Reported measurements

- Li3(Mg0.95Ca0.05)2NbO6 (ceramic, microwave frequency): static permittivity (experimental) 15.62
- BaSr4Nb4O15 (ceramic, at microwave frequencies): static permittivity (experimental) 45
- MgAl2O4 (Fd-3m, ceramic, spinel, plasma-sprayed free-standing coating, at 10 kHz): static permittivity (experimental) 8.6
- Ba2La3Ti3TaO15 (ceramic, cation-deficient hexagonal perovskite, at microwave frequency, approximate value): static permittivity (experimental) 43